Measurements on Si3N4 (amorphous) yield an electron affinity of 2.1 eV.
By experiment, one obtains for Ne (solid, 24 K) an electron affinity of -1.1 eV.